Measured properties

formula & method & cohesive energy [eV per atom] \\
\hline
I (standard enthalpy of atomization, 298 K) & experiment & 1.11 \\
ZnTe & experiment & 2.31 \\
Hg (solid, sublimation energy) & experiment & 0.694 \\
PtI4 & experiment & 2.22 \\
Sn (0 K) & experiment & 3.12 \\
Cr2O3 & experiment & 5.56 \\
TaS2 & experiment & 5.87 \\
BaCl2 & experiment & 4.42 \\
RuS2 & experiment & 4.88 \\
K (Im-3m, bcc) & experiment & 0.93 \\
Ti (heat of vaporisation to atoms) & experiment & 4.87 \\
F (solid, heat of atomization of the solid at its melting point) & experiment & 0.854 \\
I2 (standard atomisation enthalpy at 298 K, 298.15 K) & experiment & 1.105 \\
CrN (Fm-3m, NaCl type) & experiment & 5.14 \\
Fe (Im-3m, α (bcc), 0 K) & experiment & 4.29 \\
I (atomisation enthalpy at 298 K, 298 K) & experiment & 1.1065 \\